Reported measurements

| composition | heat capacity [J/(mol K)], experimental |
|---|---|
| Mg2SiO4 (Fd-3m, γ (spinel), from fit to measured heat capacities, 298 K) | 106.6 |
| ThO2 (298 K) | 67.5 |
| Mn (mean over range, 273 to 373 K) | 26.4 |
| CaO (298.15 K) | 42.049 |
| Bi (mean over range, 273 to 373 K) | 25.1 |
| NaI (298 K) | 52.47 |
| Au (291 K) | 26.8 |
| Cr (listed as c_v, 293 K) | 22.9 |
| B2O3 (amorphous, 298 K) | 62 |
| TlF (Pma2, orthorhombic, 298 K) | 53.4 |
| B2O3 (α (hexagonal)) | 62.93 |
| Sn (mean specific heat) | 27.3 |
| Mn3AlC (305.15 K) | 124.4 |
| Y (P63/mmc, hcp, 298 K) | 26.5 |
| As2Te3 (monoclinic, 298.15 K) | 127.9 |
| NiF2 (298 K) | 64.181 |
| Sm2Zr2O7 (298 K) | 224.33 |
| Pb (298 K) | 26.6 |
| RbCl (298.15 K) | 52.26 |
| VO2 (α, 298 K) | 62.58 |
| Fe (298 K) | 25.12 |
| ZrSiO4 (zircon, 293 to 323 K) | 101 |
| SiO2 (quartz, 298 K) | 45.9 |
| Fe (273 K) | 24.37 |
| InSb (cubic, 300 K) | 49.4 |
| Mo2C (298.15 K) | 60.2 |
| Ag2Se (298 K) | 81.8 |
| FeS2 (pyrite, 298 K) | 62.12 |
| CaSO4 (soluble α, 298.15 K) | 100 |
| Ag3AsS3 (R3c, proustite, 298 K) | 164.7 |
| Cs (298.15 K) | 32.21 |
| SrZrO3 (powder, 295.79 K) | 103 |